ZnGa₂Te₄ exhibits a band gap of 1.35 eV.

CsZnPrTe₃ (E_g = 2.12 eV) is a semiconductor.